Laboratory data

By experiment, one obtains for Fe0.9881Si0.0119 (polycrystal, for Nb, 1354 to 1474 K) a diffusion prefactor D0 of 1.29 cm²/s.

Measurements on Au (for Au) yield a diffusion prefactor D0 of 0.16 cm²/s.

By experiment, one obtains for Si (for Si, 1073 to 1473 K) a diffusion prefactor D0 of 640 cm²/s.

By experiment, one obtains for GaAs (low concentration limit, for Au) a diffusion prefactor D0 of 0.001 cm²/s.